Experimental results

According to lab measurements, ZnCl2 (I-42d, at 589 nm, α, lower of two principal indices) has a refractive index of 1.687.
In the laboratory, AlSb (at 40000 nm, 300 K) shows a refractive index of 3.652.
According to lab measurements, Al2O3 (R-3c, at 589.3 nm, sapphire, 293 K) has a refractive index of 1.769.
In the laboratory, LaB3O6 (at 589 nm, monoclinic, middle principal value) shows a refractive index of 1.769.
In the laboratory, CrN (film, at 193 nm) shows a refractive index of 1.292.
According to lab measurements, TiO2 (I41/amd, powder, anatase, pigment, average index) has a refractive index of 2.55.
According to lab measurements, SiO2 (amorphous, film, oxygen-implanted Si at 500 C) has a refractive index of 1.48.
In the laboratory, C0.5H0.5 (amorphous, film, a-C:H, rf-PECVD) shows a refractive index of 1.82.
According to lab measurements, SiC (α) has a refractive index of 2.65.
According to lab measurements, CdSe (P63mc, at 1150 nm, wurtzite, in the basal plane) has a refractive index of 2.522.
In the laboratory, KBr (at 656.3 nm, cubic) shows a refractive index of 1.554.
According to lab measurements, Ca(IO3)2(H2O) (at 589 nm, brueggenite) has a refractive index of 1.7985.
In the laboratory, GaAs shows a refractive index of 3.348.
According to lab measurements, As2S3 (amorphous, at 10600 nm) has a refractive index of 2.38.
According to lab measurements, NaAl(SO4)2(H2O)11 (at 589 nm, mendozite, middle principal value) has a refractive index of 1.461.
According to lab measurements, LiAlSi4O10 (at 589 nm, petalite, natural crystal, middle principal value) has a refractive index of 1.51.